Values from experiment

## Ni3.39Sn4
Experimental results
unit cell: a = 12.371 Å, b = 4.069 Å, c = 5.21 Å

## Ba(Sc0.5Sb0.5)O3 (Fm-3m, (NH4)3FeF6 type ordered perovskite)
Experimental results
unit cell: a = 8.197 Å

## ZnCd2In2Sn3As8 (sphalerite-type)
Experimental results
unit cell: a = 6.006 Å

## Re0.25W0.75O3 (cubic)
Experimental results
unit cell: a = 3.757 Å

## Yb(Rh0.85Ru0.15)4B4 (I41/acd, LuRu4B4 type)
Experimental results
unit cell: a = 7.449 Å, c = 14.851 Å

## LaIr3B2 (P6/mmm, CeCo3B2 type)
Experimental results
unit cell: a = 5.543 Å, c = 3.116 Å

## LiC6 (P6/mmm, first-stage graphite intercalation compound)
Experimental results
unit cell: a = 4.305 Å, c = 3.706 Å

## Os (P63/mmc, hcp, 298 K)
Experimental results
unit cell: a = 2.735 Å, c = 4.319 Å